Measured properties

compound	formation enthalpy (lab-measured) [kJ/mol]
MgS (293 K)	-334